{"formula": "NiO (film, p-type, sputtered with 16.67% O2)", "source": "measured", "optical gap [eV]": 4.2}
{"formula": "TiO2 (I41/amd, powder, anatase, indirect, undoped, calcined at 450 C, diffuse reflectance Tauc plot)", "source": "measured", "optical gap [eV]": 3.1}
{"formula": "ZnO (film, direct, undoped, grown in O2, vacuum annealed, Tauc plot)", "source": "measured", "optical gap [eV]": 3.3}
{"formula": "Ge15Sb15Te70 (amorphous, film, indirect transitions, nominal composition, thickness dependent, optical transmission)", "source": "measured", "optical gap [eV]": 0.7}
{"formula": "CdO (film, 2 M% Ag-doped, SILAR-grown)", "source": "measured", "optical gap [eV]": 2.3}
{"formula": "Al2O3 (film, γ, VUV absorption edge, 298 K)", "source": "measured", "optical gap [eV]": 7.2}
{"formula": "CdS (film, cubic (zincblende), chemical bath deposited on ITO, annealed in H2 at 400 C, optical transmission and reflection, 298 K)", "source": "measured", "optical gap [eV]": 2.4}
{"formula": "BiOIO3 (powder, orthorhombic, indirect, Tauc plot, UV-vis diffuse reflectance)", "source": "measured", "optical gap [eV]": 3.1}
{"formula": "LaFe0.25Cr0.75O3 (perovskite, approximate value, diffuse reflectance UV-vis)", "source": "measured", "optical gap [eV]": 2.0}
{"formula": "C (amorphous, tetrahedral amorphous carbon, approximate)", "source": "measured", "optical gap [eV]": 3.0}
{"formula": "As2S2Se (amorphous, glass; edge at 15% transmission, 0.178 cm thick (absorption about 8 cm-1), optical transmission, 298 K)", "source": "measured", "optical gap [eV]": 1.8}
{"formula": "Al2O3 (R-3c, film, α, transmittance cutoff, film converted from γ by heating to 1500 K, VUV transmittance, 298 K)", "source": "measured", "optical gap [eV]": 8.8}
{"formula": "GaSb (edge taken at absorption coefficient 10 cm-1, optical absorption edge, 300 K)", "source": "measured", "optical gap [eV]": 0.7}
{"formula": "ZnO (P63mc, film, wurtzite, sol-gel, solution 1, preheated 250 C, annealed 600 C, optical transmittance)", "source": "measured", "optical gap [eV]": 3.3}
{"formula": "SiO0.99N0.28H0.31 (amorphous, film, PECVD film deposited at 320 C, optical absorption)", "source": "measured", "optical gap [eV]": 3.0}
{"formula": "Cu0.22ZrS2 (edge at absorption coefficient 1.5e3 cm-1, optical absorption)", "source": "measured", "optical gap [eV]": 1.4}
{"formula": "CsVO3 (absorption edge, approximate)", "source": "measured", "optical gap [eV]": 3.4}
{"formula": "Si3N4 (amorphous, film, hydrogenated PECVD nitride, NH3:SiH4 10:1, 15% H2, optical transmission)", "source": "measured", "optical gap [eV]": 5.5}
{"formula": "ZnO (film, dc reactive sputtered on glass, annealed at 673 K, optical transmittance)", "source": "measured", "optical gap [eV]": 3.3}
{"formula": "HfO2 (film, spray-pyrolysed sol-gel film)", "source": "measured", "optical gap [eV]": 5.7}
{"formula": "CeFe4P12 (filled skutterudite, optical)", "source": "measured", "optical gap [eV]": 0.2}
{"formula": "Cu2ZnSn(S0.51Se0.49)4 (polycrystal, optical absorption)", "source": "measured", "optical gap [eV]": 1.2}
{"formula": "Nd2O3 (Ia-3, film, C-form, UV absorption edge, 298 K)", "source": "measured", "optical gap [eV]": 4.0}
{"formula": "As2S3 (P21/c, orpiment, approximate value)", "source": "measured", "optical gap [eV]": 2.7}